Measured properties

Measurements on Cu (fcc, mean value) yield a Debye temperature of 315 K.
Measurements on C (graphite) yield a Debye temperature of 431 K.
By experiment, one obtains for CsCl (Pm-3m, CsCl type, Hill average from single-crystal constants, elastic, 298 K) a Debye temperature of 160.5 K.
Measurements on Ir (295 K) yield a Debye temperature of 290 K.
Measurements on Cr (from integration over measured phonon spectrum) yield a Debye temperature of 464 K.
Measurements on Nb0.6Ru0.4 yield a Debye temperature of 410 K.
Measurements on Xe (solid, low-temperature limit, from T^3 specific heat, calorimetric) yield a Debye temperature of 64 K.
Measurements on YBa2Cu4O8 (minimum of effective Debye temperature from heat capacity, calorimetric, 20 K) yield a Debye temperature of 350 K.
Measurements on Mo0.6Re0.4 (β (bcc), calorimetric) yield a Debye temperature of 340 K.
Measurements on Fe3Si (calorimetric) yield a Debye temperature of 437 K.
Measurements on Hf yield a Debye temperature of 253 K.
Measurements on ZnTe (cubic) yield a Debye temperature of 225 K.
By experiment, one obtains for CdS (hexagonal) a Debye temperature of 215 K.
Measurements on FeS2 (chosen to fit specific heat at 100-300 K, calorimetric, 100 to 300 K) yield a Debye temperature of 645 K.
By experiment, one obtains for LiBr (Fm-3m, rocksalt, low-temperature limit, calorimetric) a Debye temperature of 274 K.
Measurements on LiF (Fm-3m, NaCl structure, elastic, 298 K) yield a Debye temperature of 739 K.
Measurements on Bi6Cu2Se3.8Cl0.2O6 (polycrystal, elastic) yield a Debye temperature of 212 K.
By experiment, one obtains for NaClO3 (cubic, Hill average, from room-temperature elastic constants, elastic, 298 K) a Debye temperature of 319.7 K.
Measurements on La2S3 (I-43d, γ, Th3P4-defect structure) yield a Debye temperature of 320 K.
By experiment, one obtains for RbMnF3 (Pm-3m, perovskite, Hill average of measured single-crystal constants, elastic, 300 K) a Debye temperature of 376.7 K.
Measurements on InSb (F-43m, sphalerite, equivalent Debye temperature from Cv at T, calorimetric, 200 K) yield a Debye temperature of 222 K.
By experiment, one obtains for Zn (from elastic constants extrapolated to 0 K, elastic) a Debye temperature of 320 K.
Measurements on SnTe (from Mössbauer recoil-free fraction, 85 to 250 K) yield a Debye temperature of 132 K.
Measurements on Li(NH3)4 yield a Debye temperature of 55 K.
Measurements on KCl (mean value fitted over the temperature range, calorimetric, 23 to 550 K) yield a Debye temperature of 230 K.
Measurements on Ba (measured at about half the Debye temperature) yield a Debye temperature of 110 K.
By experiment, one obtains for Pb (from elastic constants extrapolated to 0 K, elastic, 0 K) a Debye temperature of 105.3 K.
By experiment, one obtains for Hg (solid, low-temperature value) a Debye temperature of 72 K.
Measurements on MgO (low-temperature limit) yield a Debye temperature of 953 K.
By experiment, one obtains for CuCl (F-43m, sphalerite, 300 K) a Debye temperature of 240 K.
Measurements on PbS (Fm-3m, rock-salt, 300 K) yield a Debye temperature of 229 K.
By experiment, one obtains for Ge (diamond, mean value) a Debye temperature of 360 K.